| Material | E_g (eV) |
|---|---|
| TlInTe₂ | 0.86 |
| CsInSn₂Se₆ | 1.78 |